Experimental results

composition & method & superconducting temperature [K] \\
\hline
Ba(Fe0.92Co0.08)2As2 (annealed) & experiment & 25 \\